Laboratory data

By experiment, one obtains for Mo a heat of fusion of 37.5 kJ/mol.
By experiment, one obtains for Sn2SbS2I3 a heat of fusion of 53.4 kJ/mol.
By experiment, one obtains for MgI2 (P-3m1) a heat of fusion of 29.29 kJ/mol.
Measurements on PuBr3 yield a heat of fusion of 58.58 kJ/mol.
Measurements on H2S yield a heat of fusion of 2.376 kJ/mol.
By experiment, one obtains for Na2S4 a heat of fusion of 16.74 kJ/mol.
By experiment, one obtains for Sn a heat of fusion of 7.168 kJ/mol.
Measurements on Cd (hcp) yield a heat of fusion of 6.19 kJ/mol.
Measurements on Pd yield a heat of fusion of 17.57 kJ/mol.
Measurements on KSCN yield a heat of fusion of 14.2 kJ/mol.
By experiment, one obtains for Ce a heat of fusion of 5.5 kJ/mol.
Measurements on Ar (solid) yield a heat of fusion of 1.12 kJ/mol.
Measurements on Na5Pb2 yield a heat of fusion of 50.3 kJ/mol.
Measurements on Y yield a heat of fusion of 11.51 kJ/mol.
Measurements on Hg (solid) yield a heat of fusion of 2.33 kJ/mol.
Measurements on SiCl4 yield a heat of fusion of 7.66 kJ/mol.
By experiment, one obtains for SeF6 a heat of fusion of 8.4 kJ/mol.
By experiment, one obtains for Ge (cubic) a heat of fusion of 36.94 kJ/mol.
By experiment, one obtains for SiH4 a heat of fusion of 0.7 kJ/mol.
Measurements on LiF (Fm-3m, NaCl type) yield a heat of fusion of 27.09 kJ/mol.
By experiment, one obtains for Se a heat of fusion of 5.86 kJ/mol.
Measurements on SnCl2 yield a heat of fusion of 14.6 kJ/mol.
Measurements on Re yield a heat of fusion of 34.1 kJ/mol.
By experiment, one obtains for CdI2 (α) a heat of fusion of 15.3 kJ/mol.
Measurements on Pd yield a heat of fusion of 16.9 kJ/mol.
By experiment, one obtains for Li2TiO3 a heat of fusion of 110 kJ/mol.
By experiment, one obtains for CuF2 (monoclinic) a heat of fusion of 55.2 kJ/mol.
By experiment, one obtains for NaCN a heat of fusion of 15.4 kJ/mol.
Measurements on Na yield a heat of fusion of 2.598 kJ/mol.
By experiment, one obtains for NaI a heat of fusion of 21.95 kJ/mol.
Measurements on Re yield a heat of fusion of 33.05 kJ/mol.
By experiment, one obtains for CdF2 a heat of fusion of 22.59 kJ/mol.